Values from experiment

When CePt3Si is measured, the magnetic order is antiferromagnetic.

When GdCoAsO (polycrystal, zero-field ground state) is measured, the magnetic order is antiferromagnetic.

When NiS (hexagonal, low-temperature semimetallic phase, hexagonal form retained by quenching) is measured, the magnetic order is antiferromagnetic.

When UPt2Si2 is measured, the magnetic order is antiferromagnetic.

When FeV is measured, the magnetic order is ferromagnetic.

Researchers measured BaFeO2F (6H) and found that its magnetic order is antiferromagnetic.

Researchers measured TmOs2Si2 and found that its magnetic order is ferromagnetic.

When ErVO3 (orthorhombic) is measured, the magnetic order is antiferromagnetic.

When Ga0.95Mn0.05As (film, 5 nm epitaxial layer on (100) GaAs) is measured, the magnetic order is ferromagnetic.

When DyFeO3 (weakly ferromagnetic above about 40 K) is measured, the magnetic order is antiferromagnetic.

Researchers measured RbMnF3 (cubic perovskite) and found that its magnetic order is antiferromagnetic.

Researchers measured Mn0.9Cu0.1 (γ (tetragonal)) and found that its magnetic order is antiferromagnetic.

When CeAg2Ge2 is measured, the magnetic order is antiferromagnetic.

Researchers measured MnRh (P4/mmm, tetragonal CuAu (L1_0) type, 77 K) and found that its magnetic order is antiferromagnetic.

Researchers measured U2Ga3 (U2Ga3 type) and found that its magnetic order is ferromagnetic.

When DyCu2Si2 (I4/mmm, ThCr2Si2 type) is measured, the magnetic order is antiferromagnetic.

Researchers measured RbNiF3 (hexagonal) and found that its magnetic order is ferrimagnetic.

Researchers measured FeBr2 (P-3m1) and found that its magnetic order is antiferromagnetic.

When MnF2 (two collinear sublattices) is measured, the magnetic order is antiferromagnetic.

Researchers measured FeV (ordered alloy) and found that its magnetic order is ferromagnetic.

Researchers measured DyCo12B6 (R-3m) and found that its magnetic order is ferrimagnetic.

Researchers measured Sr2FeMoO6 (double perovskite) and found that its magnetic order is ferrimagnetic.

When LiFeSO4F (P-1, tavorite) is measured, the magnetic order is antiferromagnetic.

Researchers measured GdRh2 (cubic Laves phase) and found that its magnetic order is ferromagnetic.